{"formula": "Sc (along c, 1200 K)", "source": "lab-measured", "linear thermal expansion coefficient [10⁻⁶/K]": 17.3}
{"formula": "W (298 K)", "source": "lab-measured", "linear thermal expansion coefficient [10⁻⁶/K]": 4.68}
{"formula": "La1.4Nd0.6Zr2O7 (1273 K)", "source": "lab-measured", "linear thermal expansion coefficient [10⁻⁶/K]": 8.7}
{"formula": "VO2 (P42/mnm, rutile, high-temperature, along c, 339 to 360 K)", "source": "lab-measured", "linear thermal expansion coefficient [10⁻⁶/K]": 30.48}
{"formula": "TiC (Fm-3m, NaCl type, 298 to 1273 K)", "source": "lab-measured", "linear thermal expansion coefficient [10⁻⁶/K]": 8.82}
{"formula": "SiC (ceramic, typical value, 293 to 1273 K)", "source": "lab-measured", "linear thermal expansion coefficient [10⁻⁶/K]": 4.5}
{"formula": "Tb (297 K)", "source": "lab-measured", "linear thermal expansion coefficient [10⁻⁶/K]": 10.3}
{"formula": "La2Fe14B (paramagnetic, mean from Curie temperature to 1000 K)", "source": "lab-measured", "linear thermal expansion coefficient [10⁻⁶/K]": 16.5}
{"formula": "Cu0.951Zn0.049 (Fm-3m, α (fcc), 273 to 573 K)", "source": "lab-measured", "linear thermal expansion coefficient [10⁻⁶/K]": 18.1}
{"formula": "Al2TiO5 (ceramic, grain size 4 um)", "source": "lab-measured", "linear thermal expansion coefficient [10⁻⁶/K]": 5}
{"formula": "Hg (solid, along c, 83 to 113 K)", "source": "lab-measured", "linear thermal expansion coefficient [10⁻⁶/K]": 42.6}
{"formula": "Cr0.964Si0.036 (98Cr-2Si by weight, well-annealed, provisional values, 293 K)", "source": "lab-measured", "linear thermal expansion coefficient [10⁻⁶/K]": 6.5}